Measured properties

compound, source, melting point [°C]
MnB4 (monoclinic), experimental, 2160